Reported measurements

## Si (substitutional double donor, neutral state D0 (0/+), for Te)
Lab-measured results
defect level below the conduction band: 199 meV

## SiC (3C, donor, for N)
Lab-measured results
defect level below the conduction band: 48 meV

## ZnO (shallow donor, bond-centred hydrogen, for H)
Lab-measured results
defect level below the conduction band: 53 meV

## SiC (4H, donor, h site, for N)
Lab-measured results
defect level below the conduction band: 52 meV

## Si (donor, valley-orbit split 1s(T2) state, not ground state, for P)
Lab-measured results
defect level below the conduction band: 34 meV

## Si (donor, 1S ground state, lowest valley-orbit level, for As)
Lab-measured results
defect level below the conduction band: 54 meV

## Ge (neutral donor, ionisation threshold, for As)
Lab-measured results
defect level below the conduction band: 13 meV

## Ga2O3 (C2/m, β, shallow donor, for Ge)
Lab-measured results
defect level below the conduction band: 30 meV

## GaN (film, deep level, p-type Mg-doped, for Mg_Ga-V_N complex, 5 K)
Lab-measured results
defect level below the conduction band: 600 meV

## CdTe (donor, Cd site, for In)
Lab-measured results
defect level below the conduction band: 14 meV

## In0.53Ga0.47As (acceptor, for Fe)
Lab-measured results
defect level below the conduction band: 370 meV

## SnO2 (double donor, deeper level, for O vacancy)
Lab-measured results
defect level below the conduction band: 150 meV

## SiC (6H, donor, hexagonal site, for N, 300 K)
Lab-measured results
defect level below the conduction band: 97 meV

## GaAs (donor, for S)
Lab-measured results
defect level below the conduction band: 6.1 meV

## SiC (P63mc, 4H, donor, cubic Si site, for P)
Lab-measured results
defect level below the conduction band: 61 meV

## Si (isolated double donor, +/2+, 1s(A1) ground state, for S)
Lab-measured results
defect level below the conduction band: 614 meV

## GaP (donor, interstitial Li, P-type (series B), low temperature, for Li)
Lab-measured results
defect level below the conduction band: 86 meV

## GaAs (donor, Ga site, for Ge)
Lab-measured results
defect level below the conduction band: 6 meV

## SiC (film, cubic, donor, for N)
Lab-measured results
defect level below the conduction band: 53 meV

## Si (double donor, neutral state (0/+), ground state, for oxygen thermal donor TDD8)
Lab-measured results
defect level below the conduction band: 54 meV

## Si (A centre, for oxygen-vacancy pair)
Lab-measured results
defect level below the conduction band: 169 meV

## Si (double donor, singly charged centre S+, substitutional, ground state, for S)
Lab-measured results
defect level below the conduction band: 614 meV

## Si (double donor, +/2+, for thermal donor F)
Lab-measured results
defect level below the conduction band: 128 meV

## SiC (F-43m, 3C, donor, for N)
Lab-measured results
defect level below the conduction band: 54 meV